- Cd4SiSe6 (α, monoclinic): unit cell (lab-measured) b = 7.352 Å
- (Sr0.775La0.225)4Fe3O10 (I4/mmm, Ruddlesden-Popper n = 3): unit cell (lab-measured) a = 3.888 Å, c = 28.181 Å
- Ag7SnS5Br (cubic): unit cell (lab-measured) a = 10.778 Å
- NH4I (Fm-3m, rock-salt): unit cell (lab-measured) a = 7.26 Å
- WCl4: unit cell (lab-measured) a = 12.2 Å, b = 6.473 Å, c = 8.061 Å
- Pb3Gd(PO4)3 (I-43d, powder, eulytite): unit cell (lab-measured) a = 10.299 Å
- NpAs (Fm-3m, NaCl type): unit cell (lab-measured) a = 5.839 Å
- Hg0.7Tl0.3Ba2Ca2Cu3O8 (ceramic, Hg-1223, tetragonal, nominal composition, excess oxygen, minor impurity phases): unit cell (lab-measured) a = 3.842 Å, c = 15.786 Å
- GdSr2RuCu2O8 (powder, as-prepared): unit cell (lab-measured) a = 3.838 Å, c = 11.57 Å
- Li8PuO6 (R-3, Li8SnO6 type): unit cell (lab-measured) a = 5.64 Å, c = 15.95 Å
- Fe3C (cementite): unit cell (lab-measured) a = 4.52 Å, b = 5.07 Å, c = 6.74 Å
- Nb6Cl10.8I3.2 (Pa-3): unit cell (lab-measured) a = 12.72 Å
- K0.9MoO3 (Pm-3m): unit cell (lab-measured) a = 3.918 Å
- PuB4 (P4/mbm, D1_e (ThB4 type)): unit cell (lab-measured) a = 7.102 Å, c = 4.003 Å
- La (α, close-packed hexagonal, 298 K): unit cell (lab-measured) a = 3.762 Å
- Gd2Zr2O7 (cubic, fluorite-type small cell): unit cell (lab-measured) a = 5.264 Å
- AlF3 (rhombohedral, hexagonal axes): unit cell (lab-measured) c = 12.447 Å
- Na3PdF6 (powder, cryolite type): unit cell (lab-measured) a = 5.54 Å, b = 5.78 Å, c = 8.22 Å
- Ba(NO2)2(H2O) (P6122): unit cell (lab-measured) a = 7.076 Å, c = 17.897 Å
- NdOI (P4/nmm, PbFCl type): unit cell (lab-measured) a = 4.056 Å, c = 9.183 Å
- Ba2ScIrO6 (P63/mmc, hexagonal BaTiO3 type): unit cell (lab-measured) a = 5.79 Å, c = 14.6 Å
- PaF4 (monoclinic): unit cell (lab-measured) a = 12.83 Å, b = 10.82 Å, c = 8.45 Å
- Fe0.25Co0.75 (Im-3m, A2 (bcc), solubility limit): unit cell (lab-measured) a = 2.841 Å
- Co2TiGe (298 K): unit cell (lab-measured) a = 5.82 Å